{"formula": "YbCl2 (relative to YbAl2, for Yb, 4.2 K)", "source": "experimental", "isomer shift [mm/s]": -0.25}
{"formula": "Eu2(SO4)3 (relative to monoclinic Eu2O3, for Eu)", "source": "experimental", "isomer shift [mm/s]": -0.54}
{"formula": "H2Ir(Sn(OH)3)5 (against BaSnO3 source, for Sn, 95 K)", "source": "experimental", "isomer shift [mm/s]": 1.35}
{"formula": "AgFe2S3 (sternbergite, centre shift vs Fe, tetrahedral Fe2.5+, for Fe, 298 K)", "source": "experimental", "isomer shift [mm/s]": 0.39}
{"formula": "LaFe4B4 (R1+eFe4B4 tetragonal (eta phase), relative to iron at room temperature; approximate formula, slight rare-earth excess, for Fe, 300 K)", "source": "experimental", "isomer shift [mm/s]": 0.034}
{"formula": "Fe3O4 (magnetite, relative to alpha-Fe, octahedral B site, for Fe, 298 K)", "source": "experimental", "isomer shift [mm/s]": 0.65}
{"formula": "EuS (153Eu 103.2 keV, against EuF3, for Eu)", "source": "experimental", "isomer shift [mm/s]": 14}
{"formula": "Fe2O3 (powder, maghemite, relative to alpha-Fe; Fe3+, sites unresolved; natural sample, for Fe, 298 K)", "source": "experimental", "isomer shift [mm/s]": 0.32}
{"formula": "Eu0.9MoO4 (scheelite type, Eu(III) site, relative to EuF3, for Eu)", "source": "experimental", "isomer shift [mm/s]": 0.6}
{"formula": "LiFeCo3TeO8 (spinel, relative to 125Sb in Cu, for Te, 200 K)", "source": "experimental", "isomer shift [mm/s]": -1.23}
{"formula": "LaFeO3 (perovskite, relative to Fe foil, high-spin Fe3+, for Fe, 300 K)", "source": "experimental", "isomer shift [mm/s]": 0.39}
{"formula": "Eu0.02WO3 (relative to EuF3, for Eu, 80 K)", "source": "experimental", "isomer shift [mm/s]": 0.14}
{"formula": "Yb (174Yb 76 keV line, absorber relative to source of Yb in Lu metal, for Yb)", "source": "experimental", "isomer shift [mm/s]": -0.26}
{"formula": "EuSO4 (against Eu2O3, for Eu, 0.057 K)", "source": "experimental", "isomer shift [mm/s]": -14.64}
{"formula": "Fe2O3 (Ia-3, film, β, bixbyite, relative to iron metal, d site, for Fe, 295 K)", "source": "experimental", "isomer shift [mm/s]": 0.324}
{"formula": "AuCl (relative to 197Pt/Pt source, liquid helium temperature, for Au)", "source": "experimental", "isomer shift [mm/s]": -1.4}
{"formula": "Fe3(PO4)O3 (Fe(III)a site, relative to α-iron, for Fe, 60 K)", "source": "experimental", "isomer shift [mm/s]": 0.32}
{"formula": "Rb2CaFe(CN)6 (relative to metallic iron, for Fe, 300 K)", "source": "experimental", "isomer shift [mm/s]": -0.092}
{"formula": "Fe2GeO4 (relative to stainless steel, octahedral Fe2+, includes second-order Doppler shift, for Fe)", "source": "experimental", "isomer shift [mm/s]": 1.2}
{"formula": "YBa2Cu2.95Fe0.05O7 (relative to bcc Fe; component D-4 (Cu1 site); oxygen-loaded at 723 K, oxygen content 7-x, for Fe, 298 K)", "source": "experimental", "isomer shift [mm/s]": -0.12}
{"formula": "LiVTeO5 (against Cu-matrix source at 80 K, for Te, 80 K)", "source": "experimental", "isomer shift [mm/s]": 0.63}
{"formula": "SnF2 (monoclinic, relative to α-Sn, for Sn)", "source": "experimental", "isomer shift [mm/s]": 1.45}
{"formula": "FeOOH (alpha, for Fe)", "source": "experimental", "isomer shift [mm/s]": 0.49}
{"formula": "Y2Fe14B (16k2 site, vs 57Co in Pd source, for Fe, 298 K)", "source": "experimental", "isomer shift [mm/s]": -0.29}